CoLu3 has no energy gap: it is a metal.

For Ge13Lu3Ru4, the energy gap is zero.